{"formula": "Mg (along c, 293 K)", "source": "experimental", "longitudinal speed of sound [km/s]": 5.84}
{"formula": "Pb", "source": "experimental", "longitudinal speed of sound [km/s]": 2.22}
{"formula": "ZnS", "source": "experimental", "longitudinal speed of sound [km/s]": 5.47}
{"formula": "Pb (298 K)", "source": "experimental", "longitudinal speed of sound [km/s]": 2}
{"formula": "MnO (Fm-3m, rock salt, Hill average of single-crystal constants, 296 K)", "source": "experimental", "longitudinal speed of sound [km/s]": 6.669}
{"formula": "KAl3Si3O10(OH)2 (muscovite, along [100])", "source": "experimental", "longitudinal speed of sound [km/s]": 7.9}
{"formula": "PbMoO4 (along [001])", "source": "experimental", "longitudinal speed of sound [km/s]": 3.67}
{"formula": "LiCl (Fm-3m, rock salt, Hill average of measured single-crystal constants, 295 K)", "source": "experimental", "longitudinal speed of sound [km/s]": 5.256}
{"formula": "Zn (hexagonal, along [100], 293 K)", "source": "experimental", "longitudinal speed of sound [km/s]": 4.73}
{"formula": "TiB2 (ceramic, hot pressed, 98.5% TiB2, zero void fraction)", "source": "experimental", "longitudinal speed of sound [km/s]": 11.21}
{"formula": "Na0.47Ca0.53Al1.53Si2.47O8 (plagioclase, along [001])", "source": "experimental", "longitudinal speed of sound [km/s]": 7.3}
{"formula": "SiO2 (α-quartz, adiabatic, Hill average from single-crystal elastic constants, 293 K)", "source": "experimental", "longitudinal speed of sound [km/s]": 6.05}
{"formula": "InP (F-43m, zincblende, derived from measured stiffnesses and density, along [100], 300 K)", "source": "experimental", "longitudinal speed of sound [km/s]": 4.62}
{"formula": "LiNbO3 (along [100])", "source": "experimental", "longitudinal speed of sound [km/s]": 6.5}
{"formula": "Sb (solid, probably near melting point)", "source": "experimental", "longitudinal speed of sound [km/s]": 3.4}
{"formula": "ZnS (F-43m, zincblende)", "source": "experimental", "longitudinal speed of sound [km/s]": 5.2}
{"formula": "Ta (quasi-isotropic, 298 K)", "source": "experimental", "longitudinal speed of sound [km/s]": 4.113}
{"formula": "V (along [111], 293 K)", "source": "experimental", "longitudinal speed of sound [km/s]": 5.93}
{"formula": "In", "source": "experimental", "longitudinal speed of sound [km/s]": 2.5}
{"formula": "CsC24 (stage 2, along c, 298 K)", "source": "experimental", "longitudinal speed of sound [km/s]": 3.61}
{"formula": "Cr0.2Mn0.2Fe0.4Ni0.2 (polycrystal, fcc)", "source": "experimental", "longitudinal speed of sound [km/s]": 5.471}
{"formula": "SiC (ceramic, hot-pressed, 99.3% SiC, 3.221 g/cm3)", "source": "experimental", "longitudinal speed of sound [km/s]": 12.22}
{"formula": "Ce", "source": "experimental", "longitudinal speed of sound [km/s]": 2.33}
{"formula": "MgO (ceramic, hot-pressed, over 99% dense)", "source": "experimental", "longitudinal speed of sound [km/s]": 9.81}
{"formula": "Na0.71Ca0.29Al1.29Si2.71O8 (plagioclase, along [011])", "source": "experimental", "longitudinal speed of sound [km/s]": 6.35}
{"formula": "ZnS (F-43m, sphalerite)", "source": "experimental", "longitudinal speed of sound [km/s]": 5.36}
{"formula": "CsBr (Pm-3m, polycrystal, CsCl structure, derived from elastic constants and density, VRH average)", "source": "experimental", "longitudinal speed of sound [km/s]": 2.464}
{"formula": "H2O (hexagonal ice, Hill average of measured single-crystal constants, 257 K)", "source": "experimental", "longitudinal speed of sound [km/s]": 3.761}
{"formula": "Ti (isotropic)", "source": "experimental", "longitudinal speed of sound [km/s]": 6.1}
{"formula": "Ba6Er2Al4O15 (ceramic, about 96% dense ceramic, 298 K)", "source": "experimental", "longitudinal speed of sound [km/s]": 5.034}
{"formula": "NaAlSi2O6 (jadeite)", "source": "experimental", "longitudinal speed of sound [km/s]": 8.19}
{"formula": "MgAl2O4 (298 K)", "source": "experimental", "longitudinal speed of sound [km/s]": 10}